K (300 K) by measurement -> Seebeck coefficient -14 μV/K
Rb (273 K) by measurement -> Seebeck coefficient -9.4 μV/K
V3S4 by measurement -> Seebeck coefficient 13 μV/K
YB6 by measurement -> Seebeck coefficient -0.5 μV/K
Cd (hexagonal, 273 K) by measurement -> Seebeck coefficient 1.8 μV/K
RuP2 (7.4e+17 carriers per cm³, n-type, contains 0.85 wt% Sn, 298 K) by measurement -> Seebeck coefficient -170 μV/K
Ti0.9Sc0.1NiSn (half-Heusler, 90 K) by measurement -> Seebeck coefficient 30 μV/K
Cu (298 K) by measurement -> Seebeck coefficient 1.7 μV/K